Laboratory data

Task: give the experimental result for Si (film, 1.8e+17 carriers per cm³, n-type, silicon-on-sapphire film under 1 um, flat band, corrected for insulating bottom layer, Hall).
Answer: electron mobility 366 cm²/(V s)

Task: give the experimental result for In2O3 (film, 1.7e+17 carriers per cm³, body-centred cubic, Zn-doped, 3 at.% Zn/In in solution, Hall).
Answer: electron mobility 4.3 cm²/(V s)

Q: What electron mobility has been measured for GaAs (semi-insulating, undoped, Hall, 420 K)?
A: 3500 cm²/(V s).

Task: give the experimental result for InP (n-type, S or Sn doped, Czochralski wafer).
Answer: electron mobility 1000 cm²/(V s)

Q: What electron mobility has been measured for CoSbS (6.9e+19 carriers per cm³, 2 at% Ni added, n-type, 298 K)?
A: 7.2 cm²/(V s).

Task: give the experimental result for SiC (P63mc, 8.3e+16 carriers per cm³, 6H, n-type, commercial crystal, Hall, 293 K).
Answer: electron mobility 55 cm²/(V s)

Task: give the experimental result for SiC (P63mc, 1e+16 carriers per cm³, 4H, carriers is donor doping density, in the basal plane).
Answer: electron mobility 800 cm²/(V s)

Q: What electron mobility has been measured for CdO (film, In-doped, highest of doping series, 150 nm on glass)?
A: 69 cm²/(V s).

Q: What electron mobility has been measured for Ga2O3 (C2/m, film, β, Sn-doped, pulsed laser deposited at 880 °C)?
A: 0.44 cm²/(V s).

Q: What electron mobility has been measured for KNbO3 (intrinsic band mobility, along a)?
A: 0.6 cm²/(V s).

Q: What electron mobility has been measured for In2O3 (amorphous, film, 4.4e+20 carriers per cm³, undoped, sputtered on unheated substrate)?
A: 40 cm²/(V s).

Q: What electron mobility has been measured for Ba8.01Ga15.80In0.10Sn30.1 (I-43m, 3.1e+19 carriers per cm³, type-VIII clathrate, n-type, Hall, 300 K)?
A: 49 cm²/(V s).